{"formula": "Ag (Fm-3m, fcc, self-diffusion, for Ag)", "source": "experimental", "diffusion prefactor D0 [cm²/s]": 0.041}
{"formula": "Ge (substitutional diffusion, for Cu, 873 to 973 K)", "source": "experimental", "diffusion prefactor D0 [cm²/s]": 0.04}